Measured properties

Task: give the experimental result for Hg (solid, from low-temperature heat capacity, calorimetric).
Answer: Debye temperature 71.9 K

Task: give the experimental result for Ba8Ni3.8Si42.2 (type-I clathrate, resistivity).
Answer: Debye temperature 450 K

Task: give the experimental result for NbC0.965 (300 K).
Answer: Debye temperature 748 K

Task: give the experimental result for V3Ga (Pm-3n, A15, calorimetric).
Answer: Debye temperature 310 K

Q: What Debye temperature has been measured for Hg (solid, low-temperature limit, calorimetric, 0 K)?
A: 72 K.

Task: give the experimental result for CoSi2 (calorimetric).
Answer: Debye temperature 520 K

Q: What Debye temperature has been measured for Ir (low temperature limit)?
A: 420 K.

Q: What Debye temperature has been measured for Ca (from specific heat at T near half the Debye temperature, calorimetric)?
A: 230 K.

Q: What Debye temperature has been measured for MnF2 (P42/mnm, rutile, from Hill average sound velocities at room temperature, elastic, 298 K)?
A: 397.6 K.

Q: What Debye temperature has been measured for BP (cubic)?
A: 985 K.

Task: give the experimental result for Hg (solid, from liquid-helium-range heat capacity, calorimetric).
Answer: Debye temperature 71.9 K

Task: give the experimental result for La1.85Ca0.15CuO4 (from T^3 term, calorimetric).
Answer: Debye temperature 450 K

Task: give the experimental result for Mg0.992Al0.008 (Gruneisen theta from resistivity, resistivity).
Answer: Debye temperature 314 K

Task: give the experimental result for Ti4AlN2.9 (413 MAX phase, calorimetric).
Answer: Debye temperature 775 K

Task: give the experimental result for Fe (limit at 0 K, elastic).
Answer: Debye temperature 478.1 K

Q: What Debye temperature has been measured for PbS (cubic)?
A: 194 K.

Task: give the experimental result for La (α, calorimetric).
Answer: Debye temperature 150 K

Task: give the experimental result for InSb (F-43m, zincblende, elastic).
Answer: Debye temperature 200 K

Task: give the experimental result for InSb.
Answer: Debye temperature 170 K

Task: give the experimental result for HfC (Fm-3m, NaCl type, elastic).
Answer: Debye temperature 552 K

Q: What Debye temperature has been measured for MoS2 (Debye fit near T/theta = 0.3, calorimetric)?
A: 290 K.

Task: give the experimental result for La80Ga20 (amorphous, metallic glass, calorimetric).
Answer: Debye temperature 109.6 K

Task: give the experimental result for Zr (for T near half the Debye temperature, calorimetric).
Answer: Debye temperature 240 K

Task: give the experimental result for CuGe2P3 (elastic).
Answer: Debye temperature 429 K

Q: What Debye temperature has been measured for Sn (tetragonal, for T near half the Debye temperature, calorimetric)?
A: 140 K.

Task: give the experimental result for CaF2 (limit at 0 K, elastic).
Answer: Debye temperature 514.1 K

Q: What Debye temperature has been measured for Bi (trigonal)?
A: 119 K.

Task: give the experimental result for Pr (from heat capacity at T near half the Debye temperature, calorimetric).
Answer: Debye temperature 120 K

Task: give the experimental result for Mg65Cu25Tb10 (amorphous, elastic).
Answer: Debye temperature 272.9 K

Task: give the experimental result for Li (low-temperature limit, calorimetric).
Answer: Debye temperature 344 K

Task: give the experimental result for Cu (from experimental elastic constants, elastic).
Answer: Debye temperature 332 K

Q: What Debye temperature has been measured for Mg2SiO4 (Pnma, olivine, Hill average of single-crystal constants, elastic, 298 K)?
A: 760.2 K.